Laboratory data

Q: What unit cell has been measured for CsH (cF8)?
A: a = 6.39 Å.

Q: What unit cell has been measured for CuEr3SiS7 (hexagonal)?
A: a = 9.78 Å.

Q: What unit cell has been measured for Cu2FeSiS4 (orthorhombic)?
A: c = 6.14 Å.

Q: What unit cell has been measured for Zn(H2O)6TiF6 (S6_1)?
A: a = 9.57 Å, c = 9.9 Å.

Task: give the experimental result for Ni(OH)2 (powder, β, commercial battery powder, possibly lightly doped, 298 K).
Answer: unit cell a = 3.116 Å

Task: give the experimental result for KNd9(SiO4)6O2 (P63/m, apatite).
Answer: unit cell a = 9.576 Å, c = 7.009 Å

Task: give the experimental result for K0.5V2F6 (hexagonal tungsten bronze type).
Answer: unit cell a = 7.41 Å, c = 7.51 Å

Task: give the experimental result for ZnFe2O4 (Fd-3m, powder, spinel, nanocrystalline, nominal composition, secondary Fe2O3 phase present).
Answer: unit cell a = 8.406 Å

Q: What unit cell has been measured for Cu26Fe4Ge4S32 (germanite)?
A: a = 10.585 Å.

Q: What unit cell has been measured for AlSr2Ca3Cu4O11?
A: a = 3.839 Å, c = 17.72 Å.

Task: give the experimental result for Na4P4O12(H2O)4 (monoclinic).
Answer: unit cell a = 9.67 Å, b = 12.36 Å, c = 6.17 Å

Q: What unit cell has been measured for Al2S3 (α, ordered-vacancy wurtzite type)?
A: a = 6.423 Å, c = 17.83 Å.

Q: What unit cell has been measured for Cs3Ta5O14 (orthorhombic)?
A: b = 7.429 Å.

Task: give the experimental result for CaAl2(PO4)2(OH)2(H2O) (gatumbaite).
Answer: unit cell a = 6.907 Å, b = 5.095 Å, c = 10.76 Å

Task: give the experimental result for RbHSO4 (monoclinic).
Answer: unit cell a = 14.4 Å, b = 4.622 Å, c = 14.36 Å

Task: give the experimental result for YbCl2 (orthorhombic).
Answer: unit cell a = 13.155 Å, b = 6.944 Å, c = 6.694 Å

Q: What unit cell has been measured for ZrAs (P63/mmc, powder, TiAs type)?
A: c = 12.87 Å.

Q: What unit cell has been measured for Cs2LiYbBr6 (6L (HT-K2LiAlF6 type))?
A: a = 7.77 Å, c = 19.241 Å.

Q: What unit cell has been measured for MgCO3(H2O)3 (nesquehonite)?
A: a = 12 Å, b = 5.39 Å, c = 7.68 Å.

Q: What unit cell has been measured for Ca (α, fcc, 293 K)?
A: a = 5.582 Å.

Q: What unit cell has been measured for Nd2O3 (Ia-3, Mn2O3 type, low-temperature form)?
A: a = 11.05 Å.

Task: give the experimental result for YTiO3 (orthorhombic, Pbnm, 298 K).
Answer: unit cell a = 5.316 Å, b = 5.679 Å, c = 7.611 Å

Task: give the experimental result for NaTaO3 (E2_1 (perovskite type), listed as cubic).
Answer: unit cell a = 3.89 Å

Q: What unit cell has been measured for K2TiF6 (J1_13 type)?
A: a = 5.72 Å, c = 4.66 Å.

Task: give the experimental result for CoP (oP8).
Answer: unit cell a = 5.6 Å

Q: What unit cell has been measured for KAlSi2O6 (keatite type)?
A: a = 7.429 Å, c = 9.984 Å.

Q: What unit cell has been measured for Fe3.4Zn0.6N (powder, γ', perovskite-like, mechanosynthesised, then thermally aged)?
A: a = 3.799 Å.

Task: give the experimental result for MnSO4(H2O) (kieserite type).
Answer: unit cell a = 7.126 Å

Task: give the experimental result for Fe2Si7U3.
Answer: unit cell a = 4.02 Å, b = 24.367 Å, c = 4.028 Å

Task: give the experimental result for Ce3Ni2B2N3 (tetragonal).
Answer: unit cell c = 20.25 Å

Task: give the experimental result for LiSiON (wurtzite-related).
Answer: unit cell a = 5.199 Å, b = 6.389 Å, c = 4.74 Å

Q: What unit cell has been measured for B (R-3m, β-rhombohedral, hexagonal cell)?
A: a = 10.96 Å, c = 23.78 Å.